Values from experiment

Experiment gives Ba0.9Ca0.1MnO3 (powder, 2H hexagonal perovskite, O 1s, lattice oxygen component; minor secondary phases present, for O) a core-level binding energy of 528.9 eV. Experiment gives Se (3p3/2, for Se) a core-level binding energy of 160.7 eV.